Reported measurements

formula	superconducting temperature (experimental) [K]
WC (Fm-3m, γ, cubic B1 (NaCl) type, rapidly quenched from melt)	10
CuS (P63/mmc, covellite, approximate value)	1.6
TmBa2Cu3O7 (oxygen content nominal)	97
La3Ru8B6	3.2
Tl2Ba2CuO6 (Tl-2201, near-optimal doping, oxygen content 6+delta)	85
Rh5Th	1.1
Nb3Sn (polycrystal, A15)	18
Ti0.65Zr0.10Nb0.25 (quenched)	7.7
Mg2Al3 (β')	0.85
La1.8Sr0.2CuO4 (polycrystal, 50% resistive transition, zero field)	34
Zr0.85Ni0.15 (amorphous, film)	4.1
Bi2Sr2Ca2Cu3O10 (2223, approximate value)	110
K3C60 (polycrystal, broad transition)	20
NbN (film, ion-beam sputtered, CH4 added to N2, may contain carbon)	12
RbCr3As3 (P63/m)	7.3
Rh5Ge3 (Pbam, orthorhombic)	2.1
V (cubic)	5.4
Bi2Sr2CaCu2O8 (Bi-2212, nominal formula)	95
Ta2B (traces of gamma-TaB)	5.4
Sn	3.7
Ru (hcp)	0.47
Nb0.9836N0.0164 (1.64 at.% interstitial N, quenched from 1200 C)	9.2